{"formula": "CaB3O4(OH)3(H2O)2 (at 589 nm, meyerhofferite, middle principal value)", "source": "experimental", "refractive index": 1.535}
{"formula": "K2Cd(CN)4 (at 671 nm)", "source": "experimental", "refractive index": 1.415}